Laboratory data

Q: What refractive index has been measured for B4C (at 589 nm, trigonal)?
A: 3.231.

Task: give the experimental result for Mg3B7O13Cl (at 589 nm, β-boracite, cubic, high-temperature phase, stable above 265 C).
Answer: refractive index 1.6714

Task: give the experimental result for Tl2Ni(SO4)2(H2O)6 (at 589 nm, greatest principal value).
Answer: refractive index 1.6224

Task: give the experimental result for SiO2 (at 589 nm, low quartz (α-quartz), along c).
Answer: refractive index 1.5533

Q: What refractive index has been measured for Nb2O5 (film, sputtered)?
A: 2.28.

Task: give the experimental result for YAl3(BO3)4 (at 531 nm, Nd-doped, in the basal plane).
Answer: refractive index 1.7808

Q: What refractive index has been measured for KBr (at 4260 nm, 293 K)?
A: 1.535.

Task: give the experimental result for Ni (film, at 6750 nm, 298 K).
Answer: refractive index 5.86

Task: give the experimental result for NaAlSi5O12(H2O)3 (at 589 nm, mordenite, middle principal value).
Answer: refractive index 1.477

Q: What refractive index has been measured for SiO2 (at 8000 nm, quartz, in the basal plane)?
A: 0.42984.

Q: What refractive index has been measured for Y3Ga5O12 (Ia-3d, at 1060 nm, garnet)?
A: 1.91.

Task: give the experimental result for MgSiO3 (at 589 nm, enstatite, greatest principal value).
Answer: refractive index 1.658

Q: What refractive index has been measured for GdF3 (film, at 193 nm)?
A: 1.68.

Task: give the experimental result for CaB3O3(OH)5(H2O)4 (P21/m, at 589 nm, inyoite, greatest principal value).
Answer: refractive index 1.516

Q: What refractive index has been measured for Ca9Si6O21(H2O) (at 589 nm, greatest principal value)?
A: 1.654.

Q: What refractive index has been measured for CaHPO4(H2O)2 (at 589 nm, brushite, middle principal value)?
A: 1.5457.

Q: What refractive index has been measured for Na2SO4(H2O)10 (P21/c, at 589 nm, mirabilite, middle principal value, 298 K)?
A: 1.396.

Task: give the experimental result for CaSO4(H2O)2 (at 486 nm, gypsum, middle principal value, 285 K).
Answer: refractive index 1.5285

Task: give the experimental result for KI (at 435.8 nm, 296 K).
Answer: refractive index 1.7017

Q: What refractive index has been measured for SrWO4 (at 589 nm, tetragonal, along c)?
A: 1.8719.

Q: What refractive index has been measured for MoSi2 (I4/mmm, at 288.3 nm, C11b, along c)?
A: 2.282.

Q: What refractive index has been measured for LiF?
A: 1.38.

Q: What refractive index has been measured for NaAlSi3O8 (at 589 nm, greatest principal value)?
A: 1.5379.

Task: give the experimental result for KI (at 302 nm, 293 K).
Answer: refractive index 1.8277

Q: What refractive index has been measured for MgCs2(SO4)2(H2O)6 (at 589 nm, middle principal value, 298 K)?
A: 1.4858.

Task: give the experimental result for Mn2SiO4 (at 589 nm, tephroite).
Answer: refractive index 1.786

Q: What refractive index has been measured for Al23O27N5 (ceramic, at 632.8 nm, AlON)?
A: 1.78.

Task: give the experimental result for KCl (at 589 nm, sylvite, 291 K).
Answer: refractive index 1.4904

Task: give the experimental result for SiO2 (at 589 nm, tridymite, orthorhombic, mean refractive index).
Answer: refractive index 1.48

Task: give the experimental result for ZrSiO4 (I41/amd, at 589 nm, zircon, high to medium type, along c).
Answer: refractive index 1.984

Q: What refractive index has been measured for Al2O3 (at 630 nm, α (sapphire), along c)?
A: 1.76.

Task: give the experimental result for BiF3 (at 589 nm, cubic).
Answer: refractive index 1.74